Measured properties

| compound | core-level binding energy [eV], measured |
|---|---|
| Cu (2p3/2, spectrometer calibration reference, for Cu) | 932.7 |
| Tm (5s1/2, for Tm) | 51 |
| MnBi4Te7 (3d3/2, for Te) | 582.61 |
| Rh (3p1/2, for Rh) | 521.3 |